Experimental results

Pt12Si5 (β, incongruent (peritectic)) | experimental | melting point 986 °C
GeO2 (quartz type) | experimental | melting point 1116 °C
PbO (yellow lead oxide, sold as litharge) | experimental | melting point 888 °C
HNO3(H2O)3 (solid) | experimental | melting point -18 °C
SiI4 | experimental | melting point 123.8 °C
Cu2ZnGeS4 (incongruent) | experimental | melting point 1120 °C
Th2S3 (Pnma, Sb2S3 type) | experimental | melting point 1950 °C
AlPO4 | experimental | melting point 1850 °C